MgCO3 (magnesite, specific gravity of natural mineral) by measurement -> density 3.1 g/cm³
(Mg0.48Fe0.52)2SiO4 (hortonolite) by measurement -> density 3.755 g/cm³
CsNdSiS4 (orthorhombic, calculated from X-ray cell) by measurement -> density 3.767 g/cm³
CdBr2 (hexagonal) by measurement -> density 5.192 g/cm³
AgCl by measurement -> density 5.561 g/cm³
Y3Ga5O12 (Ia-3d, garnet) by measurement -> density 5.799 g/cm³
Fe3Al2(SiO4)3 (Ia-3d, almandite (garnet), printed as specific gravity) by measurement -> density 4.25 g/cm³
Mn7Si3O12(OH)2 (P21/c, leucophoenicite) by measurement -> density 3.848 g/cm³
TeBr4 by measurement -> density 4.3 g/cm³
CaAu2Ge2 (I4/mmm, ThCr2Si2 type, X-ray density) by measurement -> density 9.58 g/cm³
Ca5(PO4)3F (apatite, natural gem, specific gravity, 298 K) by measurement -> density 3.18 g/cm³
B4C (rhombohedral, theoretical density) by measurement -> density 2.52 g/cm³